The accepted value for the band gap of boron carbide (B4C) is 2.09 eV. The band gap is 7.42 eV in cesium triborate (CsB3O5), against 1.56 eV in B (β-rhombohedral). Re2B is a metallic conductor, and has no band gap.